Experimental results

## Mg2SiO4 (Fd-3m, spinel, 300 K)
Measured results
heat capacity: 108 J/(mol K)

## CsF (Fm-3m, B1, 298.15 K)
Measured results
heat capacity: 52 J/(mol K)

## Ge (300.01 K)
Measured results
heat capacity: 23 J/(mol K)

## Ni (fcc, 298 K)
Measured results
heat capacity: 26 J/(mol K)

## Hf (293 K)
Measured results
heat capacity: 25 J/(mol K)

## Mo
Measured results
heat capacity: 24 J/(mol K)

## MgB4 (powder, 298.15 K)
Measured results
heat capacity: 70 J/(mol K)

## K2CrO4 (298 K)
Measured results
heat capacity: 146 J/(mol K)

## Ag (300 K)
Measured results
heat capacity: 25 J/(mol K)

## Fe3O4 (1% cation vacancies, 298 K)
Measured results
heat capacity: 150 J/(mol K)

## SiO2 (quartz, mean over 0-100 °C, 273 to 373 K)
Measured results
heat capacity: 48 J/(mol K)

## CoO (298 K)
Measured results
heat capacity: 53 J/(mol K)

## SbF3 (298.15 K)
Measured results
heat capacity: 90 J/(mol K)

## NH4HF2 (solid, 298 K)
Measured results
heat capacity: 107 J/(mol K)

## KBr (cubic, 273 K)
Measured results
heat capacity: 52 J/(mol K)

## Ni (mean over the range, 273 to 373 K)
Measured results
heat capacity: 26 J/(mol K)

## Zn (mean over the range, 273 to 373 K)
Measured results
heat capacity: 26 J/(mol K)

## CaB2O4 (298 K)
Measured results
heat capacity: 104 J/(mol K)

## ZnBr2 (298 K)
Measured results
heat capacity: 66 J/(mol K)

## Cu2S (chalcocite, 298 K)
Measured results
heat capacity: 77 J/(mol K)

## Fe2O3 (R-3c, hematite, 298 K)
Measured results
heat capacity: 105 J/(mol K)

## Y (293 K)
Measured results
heat capacity: 26 J/(mol K)

## SiO2 (quartz, 293 to 373 K)
Measured results
heat capacity: 48 J/(mol K)

## HfC (293 K)
Measured results
heat capacity: 34 J/(mol K)